Measured properties

formula & method & activation energy of diffusion [kJ/mol] \\
\hline
Fe (for B) & experiment & 79.1 \\
Al0.9832Si0.002Zn0.0148 (polycrystal, for Zn, 673 to 837 K) & experiment & 119.6 \\
Pt (Fm-3m, fcc, for O) & experiment & 326 \\
MoF6 (bcc, molecular self-diffusion, for MoF6) & experiment & 52.3 \\
Ag (for Ru, 1066 to 1219 K) & experiment & 275.5 \\
Pr7O12 (for O, 1008 to 1138 K) & experiment & 77.04 \\
Ti (α, dilute, for N) & experiment & 190 \\
SiO2 (amorphous, molecular water diffusing in silica glass, for H2O) & experiment & 71.2 \\
CoO (Fm-3m, sodium chloride, representative literature value, for Cr) & experiment & 250 \\
Fe0.68Ni0.32 (intrinsic (partial) diffusion coefficient, 31-33 at.% Ni, for Fe, 1403 to 1629 K) & experiment & 286.8 \\
Cr0.110Fe0.554Ni0.336 (polycrystal, for Fe, 1286 to 1536 K) & experiment & 295.1 \\
KAlSi3O8 (orthoclase, for Na, 773 to 1073 K) & experiment & 221 \\